Table 4. Band-gap energy of some solids
Material	$E_g$ (eV)
Li2ZnSnS4	2.87
Zn2In2O5	2.9